Researchers measured Li2SeO4(H2O) (monoclinic) and found that its density is 2.565 g/cm³.
When Sr(NO3)2 (specific gravity 60/60 F, 289 K) is measured, the density is 2.986 g/cm³.
When FeS2 (Pnnm, marcasite, specific gravity of mineral) is measured, the density is 4.89 g/cm³.
When AgAuTe4 (sylvanite) is measured, the density is 8.161 g/cm³.
When CaMg(CO3)2 (dolomite, specific gravity, low impurity content) is measured, the density is 2.85 g/cm³.
Researchers measured CsLa(SO4)2 (P21/c, monoclinic) and found that its density is 4.19 g/cm³.
When ZrSiO4 (I41/amd, zircon, mineral) is measured, the density is 4.7 g/cm³.
Researchers measured SiO2 (amorphous, fused silica, 99.9% fused silica) and found that its density is 2.2 g/cm³.